Yb1.2Mo6Se8 (Chevrel phase, rhombohedral) | lab-measured | superconducting temperature 5.8 K
Nb3Rh0.3Pt0.7 (Pm-3n, Cr3Si type) | lab-measured | superconducting temperature 7.4 K